{"formula": "Fe3O4 ((100) face, magnetite, indentation modulus, Poisson's ratio 0.31 assumed, along [100])", "source": "lab-measured", "Young's modulus [GPa]": 174}
{"formula": "Si3N4 (ceramic, commercial dense grade)", "source": "lab-measured", "Young's modulus [GPa]": 290}
{"formula": "W (polycrystal, powder metallurgy, read from smoothed curve)", "source": "lab-measured", "Young's modulus [GPa]": 405}
{"formula": "Fe0.592Ni0.408 (298 K)", "source": "lab-measured", "Young's modulus [GPa]": 159.96}
{"formula": "Ni2CoFeV0.5Mo0.2 (polycrystal, 298 K)", "source": "lab-measured", "Young's modulus [GPa]": 195.7}
{"formula": "ThO2 (Fm-3m, fluorite)", "source": "lab-measured", "Young's modulus [GPa]": 235}
{"formula": "PbTe (polycrystal, n-type, halogen-doped, hot-pressed)", "source": "lab-measured", "Young's modulus [GPa]": 64}
{"formula": "Ho (hcp)", "source": "lab-measured", "Young's modulus [GPa]": 65.2}